Measured properties

By experiment, one obtains for CsMnBr3 (P63/mmc, for Mn) an effective paramagnetic moment of 6.4 μB.